Values from experiment

| compound | linear thermal expansion coefficient [10⁻⁶/K], experimental |
|---|---|
| Pt (commercial purity, 273 to 373 K) | 9 |
| SiO2 (quartz, in the basal plane, 6 K) | 0.004 |
| ThSiO4 (β, monoclinic, along b, 1173 K) | 9 |
| Cu (273 K) | 16.17 |
| LaCrO3 (ceramic, perovskite, 298 to 513 K) | 6.7 |
| Os (P63/mmc, hcp, 293 K) | 4.6 |
| Pb (polycrystal, approximate mean value) | 29 |
| CaSO4(H2O)2 (principal expansion coefficient, perpendicular to layers, along principal axis 2) | 42 |
| SrZr4P6O24 (ceramic, sintered at 1673 K for 1 h after drying, 293 to 1073 K) | 1.89 |
| LiI (173 K) | 50.4 |
| Mg (in the basal plane, 373 to 473 K) | 27.4 |
| CaMn0.9Nb0.1O3 (powder, orthorhombic perovskite, in air, may include chemical expansion, along b, 298 to 1173 K) | 15.7 |
| AgBiTe2 (below 120 C, room-temperature phase) | 25 |
| Ni (273 to 373 K) | 12.3 |
| AlN (ceramic, substrate ceramic, 298 to 773 K) | 4.4 |
| Ge (1100 K) | 7.8 |
| Ba8Al16Si30 (Pm-3n, type-I clathrate, sample A, 320 K) | 8 |
| Be (298 K) | 11.3 |
| Cr3C2 (coating material) | 11.7 |
| Be (in the basal plane, 323 K) | 13.7 |
| MgSiO3 (Pbcn, protoenstatite, 293 to 1273 K) | 11 |
| Cu3BiO2(SeO3)2Cl (francisite, along b) | 4.7 |
| Cu (wrought oxygen-free copper) | 17 |
| SiO2 (amorphous, fused silica, 423 K) | 0.75 |
| Al0.5Ga0.5PO4 (low cristobalite, orthorhombic, mean below transition to cubic phase, along a) | 18.7 |
| NiO (523 K) | 15 |
| GaAs (F-43m, zincblende) | 5.7 |
| ZrN (Fm-3m, ceramic, NaCl type) | 6.5 |
| InSe (in the basal plane, 200 K) | 13.7 |
| GaAs | 6.96 |
| Zn (P63/mmc, hcp, 273 to 373 K) | 29 |
| CdAu (400 K) | 19.1 |